| Compound | Eg (eV) |
|---|---|
| RhMo | 0 |
| rhodium monophosphide (RhP) | 0 |